According to lab measurements, GaAs (F-43m, zincblende, 300 K) has a density of 5.316 g/cm³.